Experimental results

According to lab measurements, Au (at 470 nm, polished mineral surface, in air) has a reflectance of 39 %. According to lab measurements, Ag (film, at 600 nm) has a reflectance of 98.4 %. In the laboratory, Fe2TiO4 (at 589 nm, ulvöspinel, 298 K) shows a reflectance of 16.35 %. In the laboratory, Au (at 488 nm, 298 K) shows a reflectance of 42 %. In the laboratory, FeTa2O6 (at 1000 nm, tapiolite, mean over grains, unpolarised, in air, natural mineral) shows a reflectance of 15.4 %. In the laboratory, NiAs2 (Pnnm, polycrystal, at 400 nm, rammelsbergite, mean, unpolarised, in air) shows a reflectance of 56.7 %. In the laboratory, Si (at 10600 nm, 298 K) shows a reflectance of 30 %. In the laboratory, CaWO4 (I41/a, at 400 nm, scheelite, unpolarised, mean over many measurements of natural mineral) shows a reflectance of 11.9 %. According to lab measurements, Cr (at 588 nm, polished bulk mirror) has a reflectance of 65.5 %. In the laboratory, Cu2Pd3Se4 (P21/c, at 650 nm, jagueite, R1, in air) shows a reflectance of 45.1 %. In the laboratory, Au (film, at 1500 nm, fresh vacuum-evaporated surface) shows a reflectance of 98.2 %. According to lab measurements, Cu2FeSn3S8 (I41/a, at 640 nm, rhodostannite, R1, polished section of natural mineral) has a reflectance of 28.8 %. In the laboratory, Co (at 589.3 nm) shows a reflectance of 67.5 %. In the laboratory, Na0.3CrS2(H2O) (at 420 nm, schöllhornite, R1, lower value of bireflectant section) shows a reflectance of 15.4 %. In the laboratory, PdBiTe (P213, at 700 nm, michenerite) shows a reflectance of 62.2 %. According to lab measurements, Al (at 1000 nm, polished, fresh surface) has a reflectance of 94 %. In the laboratory, Cu2Pd3Se4 (P21/c, at 589 nm, jagueite, R2, in air) shows a reflectance of 51.7 %. According to lab measurements, Cu10Bi12S23 (C2/m, at 400 nm, cuprobismutite, R1, lower of bireflectance pair, natural mineral) has a reflectance of 31.5 %. According to lab measurements, Rh (at 800 nm) has a reflectance of 83 %. In the laboratory, Ni (at 300 nm, thick layer) shows a reflectance of 44 %. In the laboratory, Ag (film, at 1500 nm, fresh vacuum-deposited surface) shows a reflectance of 98.9 %. According to lab measurements, Cu3FeS4 (at 580 nm, idaite, R1, polarised) has a reflectance of 30.6 %. According to lab measurements, PdNiAs (at 640 nm, majakite) has a reflectance of 56.7 %. According to lab measurements, Au (at 600 nm, 843 K) has a reflectance of 87 %.